[lab-measured] Cu8.12Fe0.29Bi11.54S22 (hodrushite, A2/m setting): unit cell = a = 27.21 Å, b = 3.94 Å, c = 17.58 Å
[lab-measured] BaMnVF7 (BaMnFeF7 type): unit cell = a = 5.544 Å, b = 11.017 Å, c = 9.181 Å
[lab-measured] Pb5(SiO4)1.5(SO4)1.5Cl (P63/m, mattheddleite): unit cell = a = 9.963 Å, c = 7.464 Å
[lab-measured] Ni0.624Fe0.176Rh0.2 (Fm-3m, polycrystal, fcc): unit cell = a = 3.614 Å
[lab-measured] CuK2(PO3)4: unit cell = a = 10.924 Å, b = 12.227 Å, c = 7.9 Å
[lab-measured] AlCoCrFeNi (Pm-3m, polycrystal, B2 (CsCl type)): unit cell = a = 2.88 Å
[lab-measured] Sc13C10 (cubic): unit cell = a = 8.527 Å
[lab-measured] Na2O2: unit cell = a = 6.208 Å, b = 6.208 Å, c = 4.469 Å
[lab-measured] K3Sb (P63/mmc, Na3As type): unit cell = a = 6.037 Å, c = 10.717 Å
[lab-measured] NH4Br (Pm-3m, CsCl type (B2), phase below 411 K): unit cell = a = 4.06 Å
[lab-measured] Ni0.3Zn0.7Fe2O4 (Fd-3m, powder, spinel): unit cell = a = 8.414 Å
[lab-measured] Tl4GeSe4 (monoclinic): unit cell = a = 11.67 Å, b = 7.317 Å, c = 25.603 Å
[lab-measured] Tl3Ir(NO2)6 (J2_1 or related): unit cell = a = 10.73 Å
[lab-measured] Na2RuF6 (powder, hexagonal): unit cell = a = 9.32 Å, c = 5.15 Å
[lab-measured] PrNiO3 (orthorhombic, Pbnm setting): unit cell = a = 5.415 Å, b = 5.376 Å, c = 7.62 Å
[lab-measured] Ni44.7Mn31.7Ga18.7Co4.9 (orthorhombic martensite): unit cell = a = 6.62 Å, c = 5.48 Å
[lab-measured] CuHo3SiS7 (hexagonal): unit cell = a = 9.814 Å
[lab-measured] Fe3GeC0.45 (Pm-3m, cubic CaTiO3 type): unit cell = a = 3.657 Å
[lab-measured] FeI2 (P-3m1, CdI2 type): unit cell = a = 4.05 Å
[lab-measured] LiBH4 (P63mc, hexagonal, high-temperature phase, above about 105 C): unit cell = a = 4.28 Å, c = 6.95 Å
[lab-measured] CeAl2 (Fd-3m, powder, MgCu2 type (C15 Laves)): unit cell = a = 8.055 Å
[lab-measured] Ni0.7Zn0.3Fe2O4: unit cell = a = 8.37 Å
[lab-measured] CuInSe2 (I-42d, chalcopyrite): unit cell = a = 5.77 Å, c = 11.54 Å
[lab-measured] CaLu2S4 (MnY2S4 type): unit cell = a = 12.69 Å, b = 13.01 Å, c = 3.83 Å
[lab-measured] MoSi2 (I4/mmm, CaC2 type): unit cell = a = 3.203 Å, c = 7.89 Å
[lab-measured] CsCl (rock-salt): unit cell = a = 7.034 Å
[lab-measured] ThOS (P4/nmm, PbFCl type): unit cell = a = 3.963 Å, c = 6.746 Å
[lab-measured] Be (Im-3m, β, bcc, 1527 K): unit cell = a = 2.546 Å
[lab-measured] Fe (Fm-3m, fcc, at the alpha-gamma transition, 1184 K): unit cell = a = 3.646 Å
[lab-measured] Na6Sn2S7 (monoclinic): unit cell = a = 9.394 Å, b = 10.716 Å, c = 15.658 Å
[lab-measured] NbBr4 (powder, orthorhombic cell, Z = 4): unit cell = a = 8.6 Å, b = 9.31 Å, c = 7.19 Å
[lab-measured] Y0.8Pr0.2Ba2Cu3O6.76 (ceramic, orthorhombic): unit cell = a = 3.83 Å, b = 3.89 Å, c = 11.685 Å